{"formula": "Ag0.82Ce3SiS7 (hexagonal)", "source": "measured", "unit cell": "a = 10.31 Å, c = 5.74 Å"}